Yb0.2Lu1.8O3 (10 at.% Yb doped) | experimental | thermal conductivity 11 W/(m K)
ThO2 (373 K) | experimental | thermal conductivity 10.2 W/(m K)
Gd (along a, 298 K) | experimental | thermal conductivity 10.3 W/(m K)
Be (99.5% pure, 293 K) | experimental | thermal conductivity 180 W/(m K)
Sn (solid metal) | experimental | thermal conductivity 62.2 W/(m K)
Si3N4 (ceramic, 298 K) | experimental | thermal conductivity 35 W/(m K)
GaN (film, single-crystal film, 300 K) | experimental | thermal conductivity 155 W/(m K)
C (graphite, artificial graphite, 373 to 1187 K) | experimental | thermal conductivity 122 W/(m K)
Mg2Si0.4Sn0.6 (polycrystal, nanograined, ball-milled and hot-pressed, 298 K) | experimental | thermal conductivity 2.1 W/(m K)
Bi (polycrystal, 298 K) | experimental | thermal conductivity 7.8 W/(m K)
Be (373 K) | experimental | thermal conductivity 170.7 W/(m K)
Al2O3 (R-3c, ceramic, corundum, 99.7 wt% alumina, commercial substrate) | experimental | thermal conductivity 37.8 W/(m K)
Ar (solid, 10 K) | experimental | thermal conductivity 5.6 W/(m K)
Al2O3 (100 K) | experimental | thermal conductivity 520 W/(m K)
In0.914Pb0.086 (approximate; composition converted from weight percent, 194 K) | experimental | thermal conductivity 41 W/(m K)
C (Fd-3m, diamond, approximate, synthetic type Ib, spontaneous crystallization, limited by structural imperfection, 600 K) | experimental | thermal conductivity 700 W/(m K)
Au (673 K) | experimental | thermal conductivity 299.6 W/(m K)
Pd (very pure, 83 K) | experimental | thermal conductivity 75.3 W/(m K)
Ag (873 K) | experimental | thermal conductivity 383 W/(m K)
Al2O3 (sapphire, 0.1 wt% Ti-doped) | experimental | thermal conductivity 28 W/(m K)
Be (hcp) | experimental | thermal conductivity 194 W/(m K)
NaCl (400 K) | experimental | thermal conductivity 4.85 W/(m K)
Cu (fcc, oxygen-free copper, 293 K) | experimental | thermal conductivity 394 W/(m K)
SiC (ceramic, 2 wt% AlN additive, 298 K) | experimental | thermal conductivity 80 W/(m K)